| compound | electron affinity [eV], experimental |
|---|---|
| Ga2O3 (β, unintentionally doped) | 4 |
| Fe2O3 (α) | 4.5 |
| ZnO (film, n-type) | 4.19 |
| GaSb (zincblende, 298 K) | 4.03 |
| Si (diamond structure, 298 K) | 4.05 |
| Si (Fd-3m, diamond, 300 K) | 4 |
| CdGeP2 (I-42d, chalcopyrite) | 3.98 |
| Ge (cubic) | 4 |
| SiO2 (amorphous, film) | 0.95 |
| ZnO (P63mc, wurtzite) | 4.35 |
| TiO2 (P42/mnm, rutile) | 4 |
| Si (300 K) | 4.05 |
| TiO2 (P42/mnm, film, rutile, valence band edge from UPS minus optical gap) | 4.01 |
| Rb2Te | 0.5 |
| ZnO (n-type, depends on adsorbed gases) | 4.3 |
| Na2KSb (lightly cesiated, p-type) | 0.55 |